Values from experiment

## AuAgTe4 (sylvanite, 30 g load, mean of natural mineral grains)
Measured results
Vickers hardness: 90 kgf/mm²

## Mo0.98Re0.02 (411 K)
Measured results
Vickers hardness: 113 kgf/mm²